UPdSn is a metal, with no band gap.

UCuSn has a band gap of 0 eV. It is a metal.